## Fe94Al6 (along [111])
Lab-measured results
saturation magnetostriction: -13 10⁻⁶

## Ni3Mn (ordered, along [111], 80 K)
Lab-measured results
saturation magnetostriction: -2.5 10⁻⁶